Laboratory data

SiC (P63mc, 6H, p-type, Al-doped, maximum obtained) by measurement -> hole mobility 23 cm²/(V s)
InP (1e+16 carriers per cm³, p-type, acceptor-doped, approximate value, 300 K) by measurement -> hole mobility 95 cm²/(V s)
InP (F-43m, zincblende, carrier density below 1e15 cm-3, 300 K) by measurement -> hole mobility 180 cm²/(V s)
CdSb (3e+15 carriers per cm³, undoped, Czochralski-grown) by measurement -> hole mobility 1000 cm²/(V s)